Experiments find that Ga (along b, 293 K) has a linear thermal expansion coefficient of 11.5 10⁻⁶/K.